formula, source, formation enthalpy [kcal/mol]
Cr2N (298 K), measured, -25.6
Ca3P2, measured, -120.5